## RhGe (orthorhombic)
Experimental results
unit cell: a = 5.7 Å, b = 6.48 Å, c = 3.25 Å

## Cs2NaLaBr6 (tetragonal elpasolite)
Experimental results
unit cell: a = 11.52 Å, c = 11.59 Å

## Ta1.88Al0.12O4.88 (powder, L-Ta2O5 related, incommensurately modulated, average subcell of incommensurate structure, 673 K)
Experimental results
unit cell: a = 6.23 Å, b = 3.65 Å, c = 3.88 Å

## PbS (Fm-3m, rock salt, 298 K)
Experimental results
unit cell: a = 5.97 Å

## UMo6Se8 (R-3, rhombohedral, hexagonal axes)
Experimental results
unit cell: a = 9.36 Å, c = 11.82 Å

## GdFe6Co3Ti2 (CeMn6Ni5 type)
Experimental results
unit cell: a = 8.23 Å, c = 4.86 Å

## SiO2 (high-tridymite, 493 K)
Experimental results
unit cell: a = 8.74 Å, b = 5.04 Å, c = 8.24 Å

## Sr3Eu(PO4)3 (I-43d, powder, eulytite)
Experimental results
unit cell: a = 10.12 Å

## Fe1.13Cr1.87O4 (Fd-3m, powder, spinel, crystallite size 300 nm)
Experimental results
unit cell: a = 8.38 Å

## AgI (P63mc, wurtzite)
Experimental results
unit cell: a = 4.59 Å, c = 7.51 Å

## YbIn2S4 (hexagonal)
Experimental results
unit cell: a = 20.86 Å, c = 3.87 Å

## MgCd3 (P63/mmc, D0_19)
Experimental results
unit cell: a = 6.2 Å, c = 5.1 Å

## Fe0.3734Ni0.6266 (fcc, 298 K)
Experimental results
unit cell: a = 3.57 Å

## Cu0.58Pb12.72Sb7.04Bi0.24S24 (meneghinite)
Experimental results
unit cell: a = 24.08 Å, b = 4.13 Å, c = 11.37 Å

## V2AlC (P63/mmc)
Experimental results
unit cell: a = 2.91 Å, c = 13.1 Å

## EuSi2
Experimental results
unit cell: a = 4.29 Å

## PbTa2O6 (R3m, rhombohedral)
Experimental results
unit cell: a = 10.55 Å, c = 11.35 Å

## Ti4O5 (tetragonal, phase stable below 720 C)
Experimental results
unit cell: a = 6.63 Å, c = 4.16 Å

## BiSe (P-3m1, nevskite)
Experimental results
unit cell: a = 4.21 Å, c = 22.94 Å

## Ni31Si12 (γ, Ni31Si12 type)
Experimental results
unit cell: a = 6.67 Å, c = 12.28 Å

## SiC2N4 (cubic)
Experimental results
unit cell: a = 6.18 Å

## CoIn2 (CuMg2 type)
Experimental results
unit cell: a = 9.4 Å, b = 17.85 Å, c = 5.28 Å

## U2N2Se (P-3m1, Ce2O2S type)
Experimental results
unit cell: a = 3.86 Å, c = 6.87 Å

## V3B2 (P4/mbm, D5a, tetragonal)
Experimental results
unit cell: a = 5.75 Å, c = 3.03 Å